Laboratory data

| formula | unit cell, experimental |
|---|---|
| Fe | a = 2.9 Å |